Reported measurements

[measured] W ((211) face, effective thermionic value): work function = 4.8 eV
[measured] Hf: work function = 3.9 eV
[measured] Os (polycrystal, Richardson plot value, fitted with A): work function = 5.93 eV
[measured] Cd (value at 0 K): work function = 4.1 eV
[measured] Os ((0001) face): work function = 5.59 eV
[measured] Au (approximate, single charged micrograin): work function = 5.2 eV
[measured] Ag (Fm-3m, fcc): work function = 4.3 eV
[measured] Al (film, 298 K): work function = 4.1 eV